HgBa2Ca2Cu3O8 (fluorinated, ambient pressure) | experimental | superconducting temperature 138 K
Na2CsC60 (fcc, sample 1 of 2, nominal composition) | experimental | superconducting temperature 10.5 K
La0.2Ce0.2Pr0.2Nd0.2Sm0.2O0.5F0.5BiS2 | experimental | superconducting temperature 3.97 K
C4CsBi0.55 (β, stage 1) | experimental | superconducting temperature 2.3 K
Ga | experimental | superconducting temperature 1.091 K
TaC (Fm-3m, rock salt, approximate) | experimental | superconducting temperature 9.3 K
Am | experimental | superconducting temperature 0.79 K
YBa2(Cu0.975Fe0.025)3O7 | experimental | superconducting temperature 85 K
NbS2 (2H) | experimental | superconducting temperature 6 K
MgNi3C (Pm-3m, SrTiO3 type (cubic perovskite)) | experimental | superconducting temperature 8.5 K
Mo2B (I4/mcm, CuAl2 type) | experimental | superconducting temperature 5.1 K
Bi2Sr2Ca2Cu3O10 (maximum Tc, optimal doping) | experimental | superconducting temperature 107 K